Laboratory data

By experiment, one obtains for Zn2SiO4 (298 to 773 K) a linear thermal expansion coefficient of 3 10⁻⁶/K.
By experiment, one obtains for Lu3Al5O12 (300 K) a linear thermal expansion coefficient of 6.1 10⁻⁶/K.
Measurements on KAlSi2O6 (keatite type, along a, 293 to 1073 K) yield a linear thermal expansion coefficient of 2.8 10⁻⁶/K.
By experiment, one obtains for Si (Fd-3m, diamond, 100 K) a linear thermal expansion coefficient of -0.31 10⁻⁶/K.